composition & method & optical gap [eV] \\
\hline
NiO (film, 20 nm thick, DC sputtered at 16.67% O2, annealed in O2 at 300 °C, UV-Vis-NIR spectrophotometry, 298 K) & experiment & 3.97 \\
CdTe (F-43m, zincblende) & experiment & 1.46 \\
HfO2 (film, sputtered) & experiment & 5.31 \\
GaP (0 K) & experiment & 2.4 \\
Ag2In2SiS6 (300 K) & experiment & 2.0 \\
Cu2ZnGeSe4 & experiment & 1.52 \\
Ti0.92Nb0.08O2 (I41/amd, film, anatase, direct allowed extrapolation, polycrystalline, Burstein-Moss widened, carrier density 1.9-2.0e21 cm-3, transmittance and reflectance) & experiment & 3.6 \\
PbSe (Fm-3m, rock-salt, direct, 300 K) & experiment & 0.29 \\
YCuOSe (polycrystal, bulk) & experiment & 2.58 \\
Si0.4Ge0.6 (amorphous, film, hydrogenated alloy) & experiment & 1.41 \\
CdS (film, hexagonal, electrodeposited, as deposited, optical spectra) & experiment & 2.53 \\
BaSnO3 (cubic perovskite) & experiment & 3.1 \\
Si (amorphous, film, hydrogenated (a-Si:H), Tauc plot) & experiment & 1.73 \\
SiC (P63mc, 4H, absorption edge) & experiment & 3.2 \\
ZnO (P63mc, powder, wurtzite, absorption edge, diffuse reflectance spectroscopy) & experiment & 3.2 \\
CdS (film, cubic, chemical bath film, CdCl2-coated and annealed in N2-O2 at 380 C, UV-visible transmission) & experiment & 2.28 \\